formula	superconducting temperature (experimental) [K]
MoC	9.2
Mo (crystalline)	0.92
La0.2Ce0.2Pr0.2Nd0.2Sm0.2OBiS2 (LaOBiS2 type)	3.3
YBa2Cu3O6.4 (film, approximate, 1200 A epitaxial film on MgO)	50
Bi2Sr2Ca0.7Na0.3Cu2O8 (ceramic, 2212, nominal composition, oxygen content not determined)	86
PuRhGa5	8.7
TlBa2Ca2Cu3O9 (Tl-1223, oxygen content nominal)	120
Ti63Nb27Cr10 (polycrystal, annealed 1000 C, cold rolled 50%)	7.7
Pb0.40Tl0.60	4.6
GdFeAsO0.83F0.17	36
Nb2GeC	9
Hg (β, zero field)	3.95
Tl2Ba2Ca2Cu3O10 (oxygen content 10+y)	125
Rb3C60 (Fm-3m, fcc)	29.5
HgBa2Ca2Cu3O8 (Hg-1223, optimum value)	134
Nb0.40Ti0.30Hf0.30 (bcc)	9.5